Laboratory data

MgO (298 K) by measurement -> surface energy 1.2 J/m²
SiO2 ((10-11) face, quartz) by measurement -> surface energy 0.5 J/m²